Experiments find that Pb (Fm-3m, fcc, for Pb) has an activation energy of diffusion of 109 kJ/mol.

Experiments find that Er (for Er, along c, 1475 to 1684 K) has an activation energy of diffusion of 301 kJ/mol.

Experiments find that Cu (for Zn) has an activation energy of diffusion of 170 kJ/mol.

Experiment gives Mo0.3Ti0.7 (β, chemical interdiffusion, for Mo, 1483 to 1873 K) an activation energy of diffusion of 264 kJ/mol.

Experiment gives Cu (lattice self-diffusion, 0.87 Tm to Tm, for Cu) an activation energy of diffusion of 197 kJ/mol.

Experiment gives Pb (for In, 437 to 493 K) an activation energy of diffusion of 112 kJ/mol.

Experiments find that Fe (Fm-3m, fcc, for C) has an activation energy of diffusion of 144 kJ/mol.

Experiment gives KCl (for Co, 470 to 920 K) an activation energy of diffusion of 19 kJ/mol.

Experiment gives Mg2SiO4 (forsterite, Fe-Mg interdiffusion, for Fe-Mg, along c, 1473 to 1673 K) an activation energy of diffusion of 274 kJ/mol.

Experiment gives Cr0.112Fe0.115Ni0.773 (polycrystal, for Fe, 1286 to 1536 K) an activation energy of diffusion of 281 kJ/mol.

Experiment gives W (volume diffusion, for Th) an activation energy of diffusion of 503 kJ/mol.

Experiments find that MgO (for Fe, 1323 to 1993 K) has an activation energy of diffusion of 175 kJ/mol.

Experiment gives Fe (Im-3m, bcc, interstitial solute, for C) an activation energy of diffusion of 84 kJ/mol.

Experiments find that Ge (for Zn, 900 to 1200 K) has an activation energy of diffusion of 247 kJ/mol.

Experiment gives Pr (for Au, 880 to 1020 K) an activation energy of diffusion of 82 kJ/mol.

Experiment gives Se (for Tl, 490 K) an activation energy of diffusion of 34 kJ/mol.

Experiment gives Fe0.247Ni0.753 (polycrystal, for Ni, 1258 to 1578 K) an activation energy of diffusion of 307 kJ/mol.

Experiment gives Al0.2184Ni0.7303Ti0.0513 (for Ni, 1173 to 1573 K) an activation energy of diffusion of 267 kJ/mol.

Experiments find that Na (for Tl, 297 to 356 K) has an activation energy of diffusion of 43 kJ/mol.

Experiments find that MgO (Fm-3m, rock-salt, intrinsic, for O) has an activation energy of diffusion of 460 kJ/mol.

Experiment gives Fe (Fm-3m, γ, for Cr) an activation energy of diffusion of 280 kJ/mol.

Experiment gives Fe (γ, for Pt, 1223 to 1533 K) an activation energy of diffusion of 283 kJ/mol.

Experiments find that Ni0.751Cr0.229W0.02 (for Fe, 1223 to 1523 K) has an activation energy of diffusion of 335 kJ/mol.

Experiment gives Ta (combined data from several sources, for C, 463 to 2953 K) an activation energy of diffusion of 162 kJ/mol.